Measured properties

As measured, ZrO2 (film, O 1s, sol-gel film, referenced to C 1s at 285 eV, for O) is found to have a core-level binding energy of 530 eV.

LiF (F 1s, for F) was studied experimentally, and its core-level binding energy equals 685.2 eV.

KI (3p, for K) was studied experimentally, and its core-level binding energy equals 18 eV.

As measured, Sn (3s, for Sn) is found to have a core-level binding energy of 884.7 eV.